HoMn2 (P63/mmc, C14 hexagonal Laves, extrapolated to infinite field; lowered by strong Ho anisotropy, 4 K) by measurement -> saturation moment per atom 2.13 μB
VPt3 (Pm-3m, Cu3Au type, atomically ordered) by measurement -> saturation moment per atom 0.0253 μB
Co (Im-3m, film, bcc, 35.7 nm film on GaAs(110)) by measurement -> saturation moment per atom 1.53 μB
Ni0.9Mn0.1 (disordered fcc, disordered, extrapolated to 0 K, approximate, 0 K) by measurement -> saturation moment per atom 0.8 μB
Ni0.8Ti0.2Fe2O4 (Fd-3m, spinel, 10 K) by measurement -> saturation moment per atom 0.2361 μB
USSe (Pnma, PbCl2 type) by measurement -> saturation moment per atom 0.333 μB
Fe2O3 (γ (maghemite), 0 K) by measurement -> saturation moment per atom 0.478 μB
DyCo4B (P6/mmm, CeCo4B type, 4.2 K) by measurement -> saturation moment per atom 1.03 μB
Ni0.952Ti0.048 by measurement -> saturation moment per atom 0.43 μB
Dy (α', near 0 K) by measurement -> saturation moment per atom 10.33 μB
Fe3O4 (inverse spinel) by measurement -> saturation moment per atom 0.586 μB
Fe0.6Pd0.4 by measurement -> saturation moment per atom 1.89 μB
Co2MnGe (film, 298 K) by measurement -> saturation moment per atom 0.948 μB
Ba3Ni2Fe24O41 (Z-type, 0 K) by measurement -> saturation moment per atom 0.351 μB
Y3Fe5O12 (cubic) by measurement -> saturation moment per atom 0.25 μB
Dy (observed saturation moment) by measurement -> saturation moment per atom 10.2 μB